Reported measurements

- BaCe0.4Zr0.4Gd0.1Dy0.1O3 (ceramic, total conductivity, wet hydrogen, oxygen-deficient, for H): activation energy of ionic conduction (experimental) 0.41 eV
- La0.91Ca0.09F2.91 (ceramic, LaF3 type solid solution, for F, 719 to 769 K): activation energy of ionic conduction (experimental) 0.22 eV
- Li4Zn(SO4)3 (non-cubic, high-temperature phase, from sigma*T, for Li): activation energy of ionic conduction (experimental) 0.36 eV
- HZr2(PO4)3 (polycrystal, dehydrated pellet, for H): activation energy of ionic conduction (experimental) 0.44 eV
- AgCl (high-temperature region): activation energy of ionic conduction (experimental) 0.96 eV
- Ca3(VO4)2 (total conductivity in air, ionic transference number about 0.90, for O, 923 to 1223 K): activation energy of ionic conduction (experimental) 1.1 eV
- V2O5(H2O)0.5 (hydrous oxide, proton conduction, above 220 K transition, for H): activation energy of ionic conduction (experimental) 0.3 eV
- LiBr (Fm-3m, NaCl structure, 303 to 573 K): activation energy of ionic conduction (experimental) 0.56 eV
- Sr(N3)2 (powder, pressed powder, 303 to 383 K): activation energy of ionic conduction (experimental) 0.22 eV
- NaNO3 (along c, 513 to 573 K): activation energy of ionic conduction (experimental) 2.2 eV
- (La2O3)0.85(CaO)0.15 (dopant percentage taken as mol%, for O): activation energy of ionic conduction (experimental) 0.88 eV
- NaCl (high-temperature region, above 723 K, for Na): activation energy of ionic conduction (experimental) 1.9 eV
- (Li2S)9(P2S5)3(Ni3S2)1 (orthorhombic, for Li): activation energy of ionic conduction (experimental) 0.3 eV
- CsI (573 to 823 K): activation energy of ionic conduction (experimental) 1.4 eV
- (Li2O)6(SiO2)19 (amorphous, glass, DC conductivity, for Li): activation energy of ionic conduction (experimental) 0.68 eV
- CuTeBr (for Cu): activation energy of ionic conduction (experimental) 0.51 eV
- H8UO2(IO6)2(H2O)4 (possibly surface conduction, for H): activation energy of ionic conduction (experimental) 0.2 eV
- La0.97Ca0.03F2.97 (ceramic, LaF3 type solid solution, for F, 425 to 670 K): activation energy of ionic conduction (experimental) 0.4 eV
- SiO2 (amorphous, film, from drift mobility of impurity ions in thermal oxide, for Na): activation energy of ionic conduction (experimental) 0.44 eV
- SiO2 (quartz, extrinsic, impurity ions Na, K and Li, along c): activation energy of ionic conduction (experimental) 0.88 eV
- RbCl (intrinsic, vacancy contribution, for Cl): activation energy of ionic conduction (experimental) 2 eV
- Ce0.8Sm0.2O1.9 (film, grain contribution, nanocrystalline film on Pt, low-temperature range, for O): activation energy of ionic conduction (experimental) 0.7 eV
- (ZrO2)0.9(Y2O3)0.1 (for O, 1123 to 1273 K): activation energy of ionic conduction (experimental) 0.83 eV